{"formula": "NbN (Fm-3m, rock salt)", "source": "experimental", "linear thermal expansion coefficient [10⁻⁶/K]": 10.1}
{"formula": "Fe0.879Si0.121 (polycrystal, rapidly quenched, 6.5 wt% Si, 423 K)", "source": "experimental", "linear thermal expansion coefficient [10⁻⁶/K]": 11.6}
{"formula": "Cu3SbSe4 (300 K)", "source": "experimental", "linear thermal expansion coefficient [10⁻⁶/K]": 7.1}
{"formula": "SiO2 (amorphous, glass)", "source": "experimental", "linear thermal expansion coefficient [10⁻⁶/K]": 0.55}
{"formula": "Ga0.516In0.484P (composition lattice-matched to GaAs, 298 K)", "source": "experimental", "linear thermal expansion coefficient [10⁻⁶/K]": 5.3}
{"formula": "(ZrO2)0.92(Y2O3)0.08 (ceramic, 300 to 1273 K)", "source": "experimental", "linear thermal expansion coefficient [10⁻⁶/K]": 10.8}
{"formula": "Si3N4 (ceramic, hot-pressed)", "source": "experimental", "linear thermal expansion coefficient [10⁻⁶/K]": 3.6}
{"formula": "FeS2 (Pa-3, pyrite, 237.4 K)", "source": "experimental", "linear thermal expansion coefficient [10⁻⁶/K]": 7.73}